Values from experiment

composition	density (measured) [g/cm³]
Ni50.0Mn28.9Ga21.1	8.12
EuGeS3 (triclinic, X-ray density)	4.24
ZnGa2O4 (Fd-3m, spinel)	6.08
CrB (orthorhombic)	6.05
GaSb	5.65
WB (ceramic, spark-plasma-sintered)	15.6
AgHgSI (high-temperature modification, orthorhombic, X-ray density)	6.7
Th3P4	8.506
SiC (P63mc, 6H, calculated from cell)	3.21
NH4H2PO4 (given as specific gravity, 293 K)	1.803
AlPO4(H2O)2 (variscite)	2.55
Nd2PbSe4 (α, cubic, directly measured density)	7.62
H2SeO4(H2O) (Pbca, orthorhombic)	2.67
Pt0.747Ir0.253 (293 K)	21.7
AlSb (373 K)	4.258
NaCl (given as specific gravity)	2.163
Cs2Sn2S6 (triclinic, X-ray density)	3.78
Na8Eu2(Si2Se6)2 (monoclinic, calculated from X-ray cell)	3.908
BaFe3(AsO4)2(OH)5(H2O) (dussertite, given as specific gravity)	3.75
ThAl2	6.822
Mn7(OH)6Si3O10 (gageite)	3.58
Ca4Mn4(SiO4)5(H2O)4 (orientite)	3.05
Gd3Ga5O12 (garnet, bulk density, 298 K)	7.085
Ca11(SiO4)4O2S (I-4m2, jasmundite)	3.03